Reported measurements

composition, source, standard entropy [cal/(mol K)]
SbOCl (298 K), measured, 26
"AuSe (β, 298 K)", measured, 21